{"formula": "Ca(UO2)2(AsO4)2(H2O)8 (at 589 nm, uranospinite, natural, biaxial 2V 46 deg, water content variable, least principal value)", "source": "measured", "refractive index": 1.56}
{"formula": "K0.95Na0.05Ta0.60Nb0.40O3 (at 632.8 nm)", "source": "measured", "refractive index": 2.239}
{"formula": "LiInS2 (at 650 nm, as-grown, greatest principal value)", "source": "measured", "refractive index": 2.2344}
{"formula": "SiO2 (amorphous, at 3303 nm, fused silica)", "source": "measured", "refractive index": 1.411}
{"formula": "NH4H2PO4 (point group -42m, along c)", "source": "measured", "refractive index": 1.48}
{"formula": "KH2AsO4 (at 546 nm, paraelectric, point group -42m, in the basal plane)", "source": "measured", "refractive index": 1.57}
{"formula": "Ru (at 443 nm, along c)", "source": "measured", "refractive index": 2.54}
{"formula": "Ge (at 633 nm)", "source": "measured", "refractive index": 5.58}
{"formula": "K4Fe(CN)6 (Cmmm, at 589 nm, orthorhombic, least principal value)", "source": "measured", "refractive index": 1.585}
{"formula": "C (Fd-3m, diamond, transparent region)", "source": "measured", "refractive index": 2.4}
{"formula": "(NH4)4UO2(CO3)3 (at 589 nm, middle principal value)", "source": "measured", "refractive index": 1.62}
{"formula": "Ca(UO2)4(PO4)2(OH)4(H2O)6 (at 589 nm, middle principal value)", "source": "measured", "refractive index": 1.699}
{"formula": "KClO4 (at 589 nm)", "source": "measured", "refractive index": 1.47}
{"formula": "Si3N4 (amorphous, film, LPCVD at 700-800 C, contains 4-8% H)", "source": "measured", "refractive index": 2.01}
{"formula": "InP (F-43m, at 619.9 nm, zincblende)", "source": "measured", "refractive index": 3.549}
{"formula": "LiTaO3 (at 3390 nm, trigonal 3m, along c)", "source": "measured", "refractive index": 2.065}
{"formula": "Al2Si2O5(OH)4 (at 589 nm, nacrite, single value for birefringent mineral)", "source": "measured", "refractive index": 1.56}
{"formula": "SiC (average index, visible)", "source": "measured", "refractive index": 2.68}
{"formula": "BaTiO3 (at 600 nm, in the basal plane)", "source": "measured", "refractive index": 2.436}
{"formula": "NaMg2CrSi3O10 (at 589 nm, krinovite, greatest principal value)", "source": "measured", "refractive index": 1.76}
{"formula": "Cu0.735Ni0.265 (at 589.3 nm, composition converted from 25 wt% Ni)", "source": "measured", "refractive index": 1.55}
{"formula": "MgO (film, at 1550 nm)", "source": "measured", "refractive index": 1.71}
{"formula": "SiO2 (amorphous, visible spectrum)", "source": "measured", "refractive index": 1.46}
{"formula": "Ca(VO)(Si4O10)(H2O)4 (at 589 nm, cavansite, greatest principal value)", "source": "measured", "refractive index": 1.551}
{"formula": "CdO (at 589 nm, cubic, 298 K)", "source": "measured", "refractive index": 2.49}
{"formula": "CaTiO3 (at 589 nm, perovskite, mean index, synthetic)", "source": "measured", "refractive index": 2.4}
{"formula": "AgBr (at 589 nm)", "source": "measured", "refractive index": 2.261}
{"formula": "Na(NH4)HPO4(H2O)4 (at 589 nm, stercorite, greatest principal value, 298 K)", "source": "measured", "refractive index": 1.469}
{"formula": "K2Cu2O(SO4)2 (at 589 nm, middle principal value)", "source": "measured", "refractive index": 1.583}
{"formula": "CaCO3(H2O)6 (C2/c, at 589 nm, ikaite, greatest principal value)", "source": "measured", "refractive index": 1.545}
{"formula": "KI (at 589 nm, cubic)", "source": "measured", "refractive index": 1.67}
{"formula": "SiO2 (amorphous, film, LPCVD from TEOS + O2 at 700 C, contains OH)", "source": "measured", "refractive index": 1.46}